Measured properties

Mn30Pd70 (decreased atomic order) | experimental | Néel temperature 220 K
TbSb (NaCl type) | experimental | Néel temperature 14 K
EuRh2Si2 (I4/mmm, ThCr2Si2 type) | experimental | Néel temperature 23.4 K
NiCl2 (R-3m, CdCl2 type) | experimental | Néel temperature 50 K
RbMnCl3 | experimental | Néel temperature 95 K
Ho (P63/mmc, hcp) | experimental | Néel temperature 132 K
GdTe2 (tetragonal) | experimental | Néel temperature 9.8 K
Sr2MgOsO6 (double perovskite) | experimental | Néel temperature 110 K
EuSe (also ferromagnetic order below 2.8 K) | experimental | Néel temperature 4.6 K
CdV2O4 (I41/amd, tetragonal spinel) | experimental | Néel temperature 35 K
CsVI3 (CsNiCl3 type, interchain ordering) | experimental | Néel temperature 32 K
Zn0.5Cd0.5Cr2Se4 (approximate) | experimental | Néel temperature 12 K
ZnFe2O4 (Fd-3m, spinel, approximate) | experimental | Néel temperature 9 K
EuZn2 (Imma, KHg2 type) | experimental | Néel temperature 20 K
Cu0.95V2O5 (Cm, ε, monoclinic, approximate) | experimental | Néel temperature 125 K
Mn2N0.98 (Pbcn, ζ, α-PbO2 type) | experimental | Néel temperature 310 K
Tb0.691Y0.309 | experimental | Néel temperature 183 K
LiMnPO4 (Pnma, olivine) | experimental | Néel temperature 34 K
NH4MnF4(H2O) (magnetic ordering temperature) | experimental | Néel temperature 7.8 K
CrF2 (monoclinic) | experimental | Néel temperature 53 K
Dy (helical antiferromagnetic to paramagnetic transition) | experimental | Néel temperature 179 K
EuFe2As2 (ordering of Eu2+ moments, approximate; Fe moments order separately, for Eu) | experimental | Néel temperature 20 K
TbIr2Si2 (I) | experimental | Néel temperature 80 K
Fe2O3 (R-3c, hematite (alpha), onset of weakly ferromagnetic (canted) order) | experimental | Néel temperature 956 K
Dy (α, hexagonal sites) | experimental | Néel temperature 180.2 K
MnWO4 (powder, upper of two heat-capacity peaks; second at 12.57 K) | experimental | Néel temperature 13.36 K
CuB2O4 (I-42d) | experimental | Néel temperature 21 K
Cr2O3 | experimental | Néel temperature 305.8 K
NpS | experimental | Néel temperature 23 K
TlCr5S8 (powder) | experimental | Néel temperature 82 K
Ni(NO3)2(H2O)2 (approximate) | experimental | Néel temperature 4.2 K
TbP (Fm-3m, NaCl type) | experimental | Néel temperature 7.08 K